Forbidden gap
- Ho2O3: 5.3 eV
- Ho2S3: 2.58 eV